[measured] BaTiO3: density = 5.9 g/cm³
[measured] Mn3Al2(SiO4)3 (Ia-3d, garnet, approximate, natural mineral): density = 4.2 g/cm³
[measured] Sr3MgNb2O9 (perovskite, theoretical density from lattice constants): density = 5.378 g/cm³
[measured] Na2Fe5Si8O22(OH)2 (C2/m, riebeckite, 298 K): density = 3.407 g/cm³
[measured] EuS (cubic, theoretical density): density = 5.75 g/cm³
[measured] Ca3(BO3)2 (R-3c, takedaite, measured specific gravity): density = 3.1 g/cm³
[measured] PbMoO4 (wulfenite, 298 K): density = 6.816 g/cm³
[measured] (NH4)2H2P2O7 (P21/c, γ, monoclinic): density = 1.89 g/cm³
[measured] SiO2 (α-quartz): density = 2.6 g/cm³
[measured] KNO2 (298 K): density = 1.92 g/cm³
[measured] BaI2 (Eu-doped): density = 5.1 g/cm³
[measured] SiO2 (α-cristobalite (low)): density = 2.32 g/cm³
[measured] CaB3O4(OH)3(H2O) (colemanite, specific gravity): density = 2.42 g/cm³
[measured] In (rounded value, 298 K): density = 7.3 g/cm³
[measured] Tl2SiF6(H2O)2 (hexagonal): density = 5.72 g/cm³
[measured] ZnPdF6 (R-3, LiSbF6 type): density = 4.9 g/cm³
[measured] Ni0.5Fe0.5: density = 8.2 g/cm³
[measured] Ni(BrO3)2(H2O)6 (given as specific gravity): density = 2.575 g/cm³
[measured] SnO2 (P42/mnm, cassiterite, specific gravity of natural gem): density = 6.95 g/cm³
[measured] HgPtF6 (R-3, powder, LiSbF6 type): density = 7.55 g/cm³
[measured] Ca (293 K): density = 1.526 g/cm³
[measured] Nd (P63/mmc, dhcp, 298 K): density = 7.004 g/cm³
[measured] Ce2(SO4)3 (orthorhombic, 298 K): density = 3.912 g/cm³
[measured] RhAs (Pnma, cherepanovite): density = 9.72 g/cm³
[measured] Na2Mg(CO3)2 (eitelite): density = 2.74 g/cm³
[measured] CuCl (cubic, 298 K): density = 4.14 g/cm³
[measured] Bi: density = 9.845 g/cm³
[measured] K (given as specific gravity): density = 0.8621 g/cm³
[measured] CdCl2 (specific gravity, 298 K): density = 4.047 g/cm³
[measured] Ge0.5Na0.5Sb0.5Te1.5 (cubic, X-ray density, metastable, quenched): density = 5.64 g/cm³
[measured] MgAl2O4 (theoretical density): density = 3.58 g/cm³
[measured] MgB6O10(H2O)5 (Pbca, aksaite, calculated from X-ray cell): density = 1.972 g/cm³